Measured properties

[lab-measured] BP (F-43m, zincblende, 300 K): zone-centre TO phonon = 102 meV
[lab-measured] InAs (zincblende, 300 K): zone-centre TO phonon = 27 meV